[lab-measured] ZrB2 (P6/mmm, AlB2 type): unit cell = c = 3.537 Å